FeTiH2 by measurement -> bulk plasmon energy 22 eV
V2O3 (298 K) by measurement -> bulk plasmon energy 22.1 eV
C (graphite, sigma + pi plasmon, approximate value) by measurement -> bulk plasmon energy 26 eV
Ge (approximate value) by measurement -> bulk plasmon energy 17 eV
Al by measurement -> bulk plasmon energy 15.2 eV
CeB6 by measurement -> bulk plasmon energy 1.96 eV
Ag by measurement -> bulk plasmon energy 3.76 eV
Al (large sphere, 120 kV beam) by measurement -> bulk plasmon energy 15 eV
Al (approximate, from zero of real dielectric function, 298 K) by measurement -> bulk plasmon energy 15 eV
Ge (crystalline) by measurement -> bulk plasmon energy 15.95 eV
Se (crystalline) by measurement -> bulk plasmon energy 18.9 eV
KBr by measurement -> bulk plasmon energy 13.3 eV
Se (amorphous) by measurement -> bulk plasmon energy 16.3 eV
Tl (averaged over plasmon momenta, slightly above long-wavelength limit) by measurement -> bulk plasmon energy 9.6 eV
Si by measurement -> bulk plasmon energy 16.4 eV
CaF2 (film, valence-electron plasmon, 298 K) by measurement -> bulk plasmon energy 17 eV
Ge (approximate) by measurement -> bulk plasmon energy 16 eV
YBa2Cu3O7 (ceramic, valence electron plasmon) by measurement -> bulk plasmon energy 25 eV
HgI2 (all valence electrons; loss function derived from optical spectra, not direct electron energy loss, in the basal plane) by measurement -> bulk plasmon energy 14.2 eV
Si (amorphous, film, hydrogenated a-Si:H, 1.2e22 H per cm3) by measurement -> bulk plasmon energy 17.14 eV
InSb by measurement -> bulk plasmon energy 13.4 eV
HfS2 (pi plasmon only, q perpendicular to c, in the basal plane) by measurement -> bulk plasmon energy 4.8 eV
Bi2Sr2CaCu2O8 (valence band plasmon, q = 0.1 1/A, in the basal plane, 298 K) by measurement -> bulk plasmon energy 19.5 eV
C (graphite, approximate, pi electron plasmon) by measurement -> bulk plasmon energy 7 eV
Al (film) by measurement -> bulk plasmon energy 14.8 eV
Bi by measurement -> bulk plasmon energy 14.1 eV
SiO2 (amorphous, film, 18 A film on Si(111)) by measurement -> bulk plasmon energy 22 eV
SiC (3C, 298 K) by measurement -> bulk plasmon energy 22.5 eV
Ag by measurement -> bulk plasmon energy 3.8 eV
Na by measurement -> bulk plasmon energy 5.8 eV
LiF (low momentum transfer) by measurement -> bulk plasmon energy 25 eV
C (graphite, sigma + pi valence plasmon) by measurement -> bulk plasmon energy 25.2 eV